{"formula": "Eu (residual resistivity subtracted, 295 K)", "source": "lab-measured", "resistivity [μΩ cm]": 89}
{"formula": "Am (hcp, 298 K)", "source": "lab-measured", "resistivity [μΩ cm]": 66.7}
{"formula": "Cu0.6261Pd0.3739 (273 K)", "source": "lab-measured", "resistivity [μΩ cm]": 27.62}
{"formula": "Fe4.7Co70.3Si15B10 (amorphous)", "source": "lab-measured", "resistivity [μΩ cm]": 134}